C (Fd-3m, diamond, 298 K) | measured | Young's modulus 1200 GPa
CrN (Fm-3m, film, B1 NaCl type, sputtered 600 nm film on Si(100), nanocrystalline) | measured | Young's modulus 225 GPa
Pd81Si19 (amorphous) | measured | Young's modulus 94.5 GPa
Cu (polycrystal, annealed) | measured | Young's modulus 116 GPa
KGd(WO4)2 (monoclinic, along b) | measured | Young's modulus 152.5 GPa
C (graphite, perfect graphite crystal, in the basal plane) | measured | Young's modulus 1020 GPa
Ni (polycrystal, magnetically saturated, quasi-isotropic, 593 K) | measured | Young's modulus 208 GPa
Pt | measured | Young's modulus 163.77 GPa
BeO (ceramic) | measured | Young's modulus 343 GPa
SiC (film, 3C, polished, 20 nm indentation depth, 298 K) | measured | Young's modulus 395 GPa
ErPdBi (polycrystal, half-Heusler, spark plasma sintered) | measured | Young's modulus 110 GPa
Hf (in tension) | measured | Young's modulus 138 GPa